{"formula": "CaMgSi2O6 (diopside)", "source": "experimental", "elastic constant C15 [GPa]": 17}